HfZn₂
Band gap: 0 eV

HfNi₂Sn
Band gap: 0 eV